Ca3Fe2Si3O12 (at 589 nm, andradite) was studied experimentally, and its refractive index equals 1.895.